According to lab measurements, NaNO2 (298 K) has a formation enthalpy of -359 kJ/mol.
According to lab measurements, CaMgSiO4 (monticellite, 298 K) has a formation enthalpy of -2250 kJ/mol.